Laboratory data

Q: What bond length has been measured for KCl (Fm-3m, NaCl type (B1), for K-Cl)?
A: 3.1 Å.

Task: give the experimental result for Mo3Te4 (mean distance within Mo6 cluster, for Mo-Mo).
Answer: bond length 2.7 Å

Q: What bond length has been measured for VS2 (CdX2 type, for V-S)?
A: 2.4 Å.

Task: give the experimental result for AgBr (Fm-3m, NaCl type, for Ag-Br).
Answer: bond length 2.9 Å

Q: What bond length has been measured for Ca3Cr2(SiO4)3 (uvarovite, average metal-oxygen distance, for Cr-O)?
A: 2 Å.

Q: What bond length has been measured for Nb3Ge (Pm-3n, A15, along the Nb chain, for Nb-Nb)?
A: 2.6 Å.

Q: What bond length has been measured for KMgCl3 (mean metal-anion distance, for Mg-Cl)?
A: 2.5 Å.

Q: What bond length has been measured for Ba6Ti17O40 (C2/c, average around Ti(7) site, for Ti-O)?
A: 1.9 Å.

Task: give the experimental result for NaNO2 (Immm, I, for N-O, 498 K).
Answer: bond length 1.2 Å

Q: What bond length has been measured for YBa2Cu3O6.45 (Pmmm, orthorhombic, Ba-O(1) bond, for Ba-O)?
A: 2.8 Å.

Task: give the experimental result for Co2SiO4 (Fd-3m, spinel, octahedral site, for Co-O).
Answer: bond length 2.1 Å

Task: give the experimental result for Ca2P2O7 (P41, β, mean over eight-coordinated metal site, metastable phase, for Ca-O, 298 K).
Answer: bond length 2.5 Å

Q: What bond length has been measured for K2OsO2Cl4 (for Os-Cl)?
A: 2.4 Å.

Q: What bond length has been measured for V2O3 (C2/c, monoclinic, shortest of six V-O distances, for V-O, 148 K)?
A: 2 Å.

Q: What bond length has been measured for BaSn2.16Pb0.84 (P63/mmc, Ni3Sn type, M = mixed Sn/Pb site, within M3 triangles, for M-M)?
A: 3.1 Å.

Q: What bond length has been measured for BeS (for Be-S)?
A: 2.1 Å.

Task: give the experimental result for NiBr2(H2O)2 (monoclinic, for Ni-Br).
Answer: bond length 2.6 Å

Q: What bond length has been measured for CrF2 (distorted rutile, four shorter bonds of 4+2 coordination, for Cr-F)?
A: 2 Å.

Q: What bond length has been measured for Mg(AlH4)2 (P-3m1, trigonal, average, for Mg-H)?
A: 1.8 Å.

Q: What bond length has been measured for Fe (Im-3m, bcc, delta phase, for Fe-Fe, 1663 K)?
A: 2.5 Å.

Q: What bond length has been measured for Na3Au(S2O3)2(H2O)2 (for Au-S)?
A: 2.3 Å.

Q: What bond length has been measured for SnTe (Fm-3m, NaCl type, for Sn-Te)?
A: 3.2 Å.

Task: give the experimental result for Sm (for Sm-Sm, 298 K).
Answer: bond length 3.6 Å

Q: What bond length has been measured for CaF2 (Fm-3m, fluorite, for Ca-F)?
A: 2.4 Å.

Q: What bond length has been measured for ZrCl3 (P63/mcm, β, for Zr-Cl)?
A: 2.5 Å.

Q: What bond length has been measured for AgSmZnP2 (P-3m1, for Sm-P)?
A: 2.9 Å.

Q: What bond length has been measured for CsHgBr3 (Pm-3m, perovskite, for Hg-Br)?
A: 2.9 Å.

Task: give the experimental result for Fe4Al18Si8O46(OH)2 (C2/m, staurolite, mean of 6 bonds, Al2 site, for Al-O).
Answer: bond length 1.9 Å

Q: What bond length has been measured for Ni23Ge77 (amorphous, for Ge-Ni, 298 K)?
A: 2.3 Å.

Task: give the experimental result for KH3(SeO4)2 (HSeO4 group, O coordinated by 2 metals only, for Se-O).
Answer: bond length 1.6 Å

Q: What bond length has been measured for Mg28Ge10O48 (Pbam, Ge(2)-O(8), tetrahedral Ge, for Ge-O)?
A: 1.8 Å.

Task: give the experimental result for Hg (rhombohedral, for Hg-Hg).
Answer: bond length 3 Å